Pt (polycrystal, average high-angle boundary, free energy, 1573 K) | experimental | grain-boundary energy 0.66 J/m²
Au (polycrystal, fcc, general grain boundary, 1273 K) | experimental | grain-boundary energy 0.378 J/m²
KCl | experimental | grain-boundary energy 0.14 J/m²
Cu (general grain boundary) | experimental | grain-boundary energy 0.645 J/m²
Cu (1123 K) | experimental | grain-boundary energy 0.63 J/m²
Pt (general grain boundary, generally at elevated temperature) | experimental | grain-boundary energy 1 J/m²
Pt (random high-angle boundary, 1573 K) | experimental | grain-boundary energy 0.66 J/m²
Co (polycrystal, high-angle, 1728 K) | experimental | grain-boundary energy 1.01 J/m²
Fe (γ, 1623 K) | experimental | grain-boundary energy 0.756 J/m²
Au (general grain boundary, generally at elevated temperature) | experimental | grain-boundary energy 0.364 J/m²
Au (polycrystal, general high-angle boundary, 1273 K) | experimental | grain-boundary energy 0.378 J/m²
Ni (twin boundary) | experimental | grain-boundary energy 0.043 J/m²